[experimental] TbPtSn (P-62m, Fe2P type): unit cell = a = 7.437 Å, c = 4.001 Å
[experimental] B (γ-B28 orthorhombic): unit cell = a = 5.058 Å, b = 5.625 Å, c = 6.988 Å
[experimental] Cu2Te (low-temperature, hP6): unit cell = a = 4.246 Å, c = 7.289 Å
[experimental] ZnS (single lattice constant listed, cubic cell): unit cell = a = 5.409 Å
[experimental] SiO2 (α-tridymite, hexagonal cell): unit cell = a = 5.01 Å, c = 8.18 Å
[experimental] Nb0.737Sn0.263 (Pm-3n, powder, A15, annealed at 700 C and quenched): unit cell = a = 5.286 Å
[experimental] EuNiGe (EuNiGe type, P21/b setting, unique axis c, gamma 130.22 deg): unit cell = a = 6.996 Å, b = 7.581 Å, c = 6.187 Å
[experimental] UGaPt (P-62m, Fe2P type): unit cell = a = 7.057 Å